The band gap is 2.04 eV for Cs2MgGe3Se8 and 1.8 eV for Cu2BaSnSeS3.